Experiments find that Al2O3 (corundum, colourless sapphire gemstone) has a density of 4 g/cm³. Experiments find that KCl (Fm-3m, NaCl structure, at very low temperature) has a density of 2.04 g/cm³. Experiment gives Tc (given as specific gravity) a density of 11.49 g/cm³. Experiment gives TaBr5 a density of 5.04 g/cm³. Experiment gives Ca4Si2O7F2 (P21/c, cuspidine, calculated from X-ray cell) a density of 2.978 g/cm³. Experiments find that CaMgSi2O6 (C2/c, diopside, typical natural gem crystal) has a density of 3.3 g/cm³. Experiment gives Na4Si4Se10 (orthorhombic, calculated from lattice parameters) a density of 3.44 g/cm³. Experiment gives Mn(ReO4)2 a density of 5.12 g/cm³. Experiments find that Ca(BrO3)2(H2O) (monoclinic, 298 K) has a density of 3.329 g/cm³. Experiment gives Fe2AlAl3(OH)4O2(SiO4)2 (chloritoid) a density of 3.619 g/cm³. Experiment gives K2CO3 (P21/c, monoclinic) a density of 2.428 g/cm³. Experiment gives K2S2O3(H2O)0.5 (monoclinic) a density of 2.23 g/cm³. Experiments find that CaYb2Se4 (rhombohedral CaHo2Se4 type) has a density of 6.04 g/cm³. Experiment gives Mg3N2 (body-centred cubic) a density of 2.71 g/cm³. Experiment gives CuSm3GeS7 (hexagonal, calculated from X-ray cell) a density of 5.382 g/cm³. Experiment gives C (amorphous, film, diamond-like carbon, vacuum arc deposited, over 85% sp3, under 1% H, 100 nm thick) a density of 2.9 g/cm³.